Experimental results

composition & method & heat of adsorption [kJ/mol] \\
\hline
Pt (film, initial heat, polycrystalline evaporated film, for CO) & experiment & 201 \\
Pt ((100) face, low coverage, reconstructed hex surface, for CO) & experiment & 106 \\
Co ((10-10) face, initial heat, vanishing coverage, dissociative, for H2) & experiment & 80 \\
Al2O3 (γ, for C3H8, 350 to 450 K) & experiment & 32.4 \\
SiO2 (silicalite (MFI), microporous pure-silica zeolite, zero loading, for Ar) & experiment & 15.8 \\
W ((100) face, for H2) & experiment & 146 \\
Pd ((100) face, desorption energy, zero-coverage end, for Xe, 77 K) & experiment & 31.8 \\
W ((110) face, dissociative, initial, average of several measurements, for H2) & experiment & 140 \\
Ni ((111) face, for H2) & experiment & 96.1 \\
Ti (standard enthalpy, third-law analysis assuming mobile adsorption, for Bk, 1700 K) & experiment & 400 \\
ZnO ((0001) face, desorption energy, extended defect-free surface, for CO2) & experiment & 34.4 \\
W (dissociative chemisorption, for N2) & experiment & 397 \\
Pd (film, evaporated film, for O2) & experiment & 280 \\
Cu (dissociative, for H2) & experiment & 42 \\
Pd ((210) face, for CO) & experiment & 147 \\
NaCl (second-law, tracer amounts, for PoCl4) & experiment & 88 \\
C (graphite, isosteric heat, for CH4, 130 K) & experiment & 11.2 \\
W ((110) face, molecular chemisorption at low temperature, for N2) & experiment & 43 \\
W ((111) face, single W adatom binding energy, derived from desorption field, for W) & experiment & 650 \\
Pd ((111) face, approximate value, for CO) & experiment & 125 \\
Fe (polycrystal, zero coverage limit, for CO2, 298 K) & experiment & 280 \\
Ge (polycrystal, zero coverage limit, for O2, 298 K) & experiment & 550 \\
Ir ((110) face, desorption energy, coverage much below 1, for Xe, 78 to 125 K) & experiment & 29.3 \\
Pd ((111) face, initial heat, for CO) & experiment & 142 \\